Reported measurements

compound & method & magnetic order \\
\hline
PrGa2 (P6/mmm, AlB2 type) & experiment & antiferromagnetic \\
YbBe13 (Fm-3c, NaZn13 type) & experiment & antiferromagnetic \\
NdNi2Ge2 & experiment & antiferromagnetic \\
Nd2Ir2O7 (Fd-3m, pyrochlore, all-in-all-out order, zero field) & experiment & antiferromagnetic \\
Co (both hcp and fcc allotropes) & experiment & ferromagnetic \\
SmPdSn & experiment & antiferromagnetic \\
CeIrSi3 (tetragonal, non-centrosymmetric) & experiment & antiferromagnetic \\
Tb0.5Eu0.5MnO3 (Pnma, ceramic, orthorhombic perovskite, incommensurate below 50 K, canted-like below 25 K) & experiment & antiferromagnetic \\
MnTe (P63/mmc, NiAs type, ferromagnetic (0001) planes coupled antiparallel) & experiment & antiferromagnetic \\
GdAg & experiment & antiferromagnetic \\
NpRe2 (P63/mmc, MgZn2 type) & experiment & ferromagnetic \\
YBa2Cu3O6 (tetragonal, Cu(2) sublattice) & experiment & antiferromagnetic \\
CeNi2Sn2 (below 1.8 K, moments in ab plane) & experiment & antiferromagnetic \\
HoAs & experiment & antiferromagnetic \\
LaOFeAs (undoped, orthorhombically distorted at low temperature) & experiment & antiferromagnetic \\
Co (Im-3m, film, bcc, metastable (110) film on GaAs(110)) & experiment & ferromagnetic \\